Task: give the experimental result for Fe80P16C3B1 (amorphous, as-quenched).
Answer: Curie temperature 565 K

Q: What Curie temperature has been measured for Fe0.75Ga0.25?
A: 760 K.